Laboratory data

compound, source, density [g/cm³]
"CuSO4(H2O)5 (P-1, chalcanthite, specific gravity)", measured, 2.286
"MgAl2O4 (spinel, specific gravity)", measured, 3.59
"Si3N4 (P63/m, β, theoretical density from lattice constants)", measured, 3.194
CsMnO4, measured, 3.6